{"formula": "Ru (hexagonal)", "source": "lab-measured", "Debye temperature [K]": 426}
{"formula": "Al2O3 (R-3c, corundum, from room-temperature mean sound velocity, elastic)", "source": "lab-measured", "Debye temperature [K]": 1030}
{"formula": "Ga (fit where Cv is about half the Dulong-Petit value, calorimetric)", "source": "lab-measured", "Debye temperature [K]": 240}
{"formula": "Th0.995U0.005 (calorimetric)", "source": "lab-measured", "Debye temperature [K]": 162.1}